BaSnS2 has a wider band gap (2.4 eV) than Cu3AsS3 (1.0 eV).

The accepted value for the band gap of Li2ZnSnS4 is around 2.87 eV.

The band gap in Cu2HgGeS4 amounts to 1.6 eV.